Laboratory data

BaY2F8 by measurement -> monoclinic angle β 100 °
LaB3O6 (monoclinic) by measurement -> monoclinic angle β 94 °
Th(SO4)2(H2O)8 (monoclinic) by measurement -> monoclinic angle β 93 °
Bi7Ta3O18 (monoclinic) by measurement -> monoclinic angle β 109 °
NaMnSi2O6 (namansilite) by measurement -> monoclinic angle β 105 °
Zn(HSeO3)2(H2O)4 (monoclinic) by measurement -> monoclinic angle β 127 °
CaFeSi2O6 (clinopyroxene) by measurement -> monoclinic angle β 105 °
HgCrO4 (P21/n setting) by measurement -> monoclinic angle β 94 °
KMg3AlSi3O10(OH)2 (phlogopite, 1M mica, monoclinic) by measurement -> monoclinic angle β 100 °
K2In2As3 (monoclinic, 100 K) by measurement -> monoclinic angle β 90 °
CrBr2 (CrBr2 type, monoclinic) by measurement -> monoclinic angle β 94 °
HfO2 (monoclinic) by measurement -> monoclinic angle β 99 °
Ca2(HPO3OH)(SO4)(H2O)4 (ardealite) by measurement -> monoclinic angle β 117 °
MgBr2(H2O)6 (MgCl2·6H2O type, monoclinic) by measurement -> monoclinic angle β 94 °
K3Gd(SO4)3 (powder, structure type 2, monoclinic) by measurement -> monoclinic angle β 111 °
Tl0.82V5S4.36Se3.64 by measurement -> monoclinic angle β 105 °
FePS (arsenopyrite type, 298 K) by measurement -> monoclinic angle β 112 °
SrIrO3 (powder, monoclinic distorted 6H) by measurement -> monoclinic angle β 93 °
Na2HPO4(H2O)7 (P21/n setting with c > a) by measurement -> monoclinic angle β 96 °
Cu0.57Al0.43 (ζ2, monoclinic) by measurement -> monoclinic angle β 91 °
Pb2V2(VO)(PO4)4 by measurement -> monoclinic angle β 117 °
CaAl2Si4O12(H2O)4 (laumontite, monoclinic) by measurement -> monoclinic angle β 112 °
La0.93Eu0.05Tb0.02(BO2)3 (powder, α, monoclinic) by measurement -> monoclinic angle β 94 °
ZnTh(NO3)6(H2O)8 by measurement -> monoclinic angle β 97 °